In the laboratory, ZrB2 (ceramic) shows a shear modulus of 225 GPa.

According to lab measurements, As2S3 (amorphous) has a shear modulus of 6 GPa.

According to lab measurements, C (Fd-3m, diamond, isotropic polycrystal average) has a shear modulus of 535.7 GPa.

In the laboratory, NaBr shows a shear modulus of 11.4 GPa.

In the laboratory, La (0 K) shows a shear modulus of 16.7 GPa.

In the laboratory, Zr shows a shear modulus of 35.9 GPa.

According to lab measurements, CaCO3 (R-3c, calcite, isotropic average, 298 K) has a shear modulus of 32 GPa.

According to lab measurements, VC has a shear modulus of 159 GPa.

In the laboratory, AgCl (Fm-3m) shows a shear modulus of 8.1 GPa.

According to lab measurements, Tl has a shear modulus of 2.66 GPa.

In the laboratory, Ni (fcc) shows a shear modulus of 73.6 GPa.

According to lab measurements, NaCl (Voigt average from experimental elastic constants) has a shear modulus of 16.1 GPa.